{"formula": "Co (at 12398 nm, in the basal plane)", "source": "measured", "refractive index": 5.8}
{"formula": "Mn2SiO4 (at 589 nm, tephroite, greatest principal value)", "source": "measured", "refractive index": 1.8}
{"formula": "BaAl2Si2O8 (at 589 nm, celsian, single listed value)", "source": "measured", "refractive index": 1.6}
{"formula": "ZrSiO4 (at 589 nm, zircon, along c, 298 K)", "source": "measured", "refractive index": 2}
{"formula": "Ca8(B6O11)3Cl4(H2O)4 (at 589 nm, hilgardite, greatest principal value)", "source": "measured", "refractive index": 1.7}
{"formula": "Ca1.96Al1.82Mn1.23Si2.99O12(OH) (at 589 nm, epidote, synthetic, least principal value)", "source": "measured", "refractive index": 1.7}
{"formula": "SrSO4 (at 589 nm, celestite, natural gem, Madagascar, greatest principal value)", "source": "measured", "refractive index": 1.6}
{"formula": "NaF (visible light)", "source": "measured", "refractive index": 1.3}
{"formula": "BaTiO3 (at 589 nm, tetragonal, along c)", "source": "measured", "refractive index": 2.4}
{"formula": "LiNaSiO3 (at 589 nm, orthorhombic, middle principal value)", "source": "measured", "refractive index": 1.6}
{"formula": "CaCu(UO2)(PO4)2(H2O)4 (C2/m, at 589 nm, ulrichite, least principal value)", "source": "measured", "refractive index": 1.6}
{"formula": "CaAs2O6 (at 589 nm, greatest principal value)", "source": "measured", "refractive index": 1.6}
{"formula": "Si (film, at 532 nm, 0.5 um film on sapphire, unexcited, 298 K)", "source": "measured", "refractive index": 4.1}
{"formula": "Al2(SO4)3(H2O)15.5 (at 589 nm, alunogen, natural, partly dehydrated, middle principal value)", "source": "measured", "refractive index": 1.5}
{"formula": "Ca2Mn3(PO4)3O2(H2O)3 (C2/c, at 589 nm, robertsite, middle principal value)", "source": "measured", "refractive index": 1.8}
{"formula": "CsI (at 589 nm, cubic, 297 K)", "source": "measured", "refractive index": 1.8}
{"formula": "Au (at 480 nm, 298 K)", "source": "measured", "refractive index": 1.2}
{"formula": "HgGa2S4 (at 549.5 nm, in the basal plane, 298 K)", "source": "measured", "refractive index": 2.7}
{"formula": "InP (at photon energy near the band gap, 300 K)", "source": "measured", "refractive index": 3.5}
{"formula": "NaBr(H2O)2 (at 589 nm, monoclinic, greatest principal value)", "source": "measured", "refractive index": 1.5}
{"formula": "Na4SiO4 (at 589 nm, α (high temperature), greatest principal value)", "source": "measured", "refractive index": 1.5}
{"formula": "LiNbO3 (at 2120 nm, along c)", "source": "measured", "refractive index": 2.1}
{"formula": "InP (zincblende, 298 K)", "source": "measured", "refractive index": 3.3}
{"formula": "ZnO (P63mc, at 4000 nm, wurtzite, along c)", "source": "measured", "refractive index": 1.9}